Experiment gives Mg1.9Fe0.1SiO4 (Pnma, polycrystal, olivine structure, bulk density 3.176 g/cm3) a longitudinal speed of sound of 8.29 km/s.
Experiments find that Dy2O3 (Ia-3, polycrystal, Mn2O3 type, 298 K) has a longitudinal speed of sound of 5.382 km/s.
Experiment gives TeO2 (along [100]) a longitudinal speed of sound of 2.98 km/s.
Experiments find that LiNbO3 (Z-cut, along c) has a longitudinal speed of sound of 7.33 km/s.
Experiments find that CdTe (F-43m, zincblende, along [111]) has a longitudinal speed of sound of 3.44 km/s.
Experiment gives Fe3Al2(SiO4)3 (Ia-3d, almandine (garnet)) a longitudinal speed of sound of 8.42 km/s.
Experiments find that Nb (along [110]) has a longitudinal speed of sound of 5.03 km/s.
Experiment gives GeO2 (P42/mnm, rutile, 298 K) a longitudinal speed of sound of 8.56 km/s.